Measurements on SiO2 (amorphous, silica glass, for O2, 1223 to 1353 K) yield a diffusion prefactor D0 of 0.0003 cm²/s.

By experiment, one obtains for GaAs (average D, for Cd) a diffusion prefactor D0 of 0.05 cm²/s.